Measured properties

composition	elastic constant C44 (experimental) [GPa]
Nb	30.97
SiO2 (β-quartz, high-temperature phase)	36
Sc (P63/mmc, α, hexagonal close-packed, adiabatic, 293 K)	27.7
Ag (298 K)	43.6
Fe (298 K)	116
Si (Fd-3m, diamond)	79.5
PbF2 (cubic, 298 K)	21.04
Fe (cubic, 298 K)	116
CaO (Fm-3m, rock salt, 298 K)	80.32
Fe (Fm-3m, fcc, 1428 K)	77
Cs (Im-3m, bcc, 280 K)	1.44
Ag (fcc)	44
Y3Ga5O12 (Ia-3d, garnet)	95.5
Al	32
Cd (298 K)	20.4
Cd (hexagonal, 298 K)	20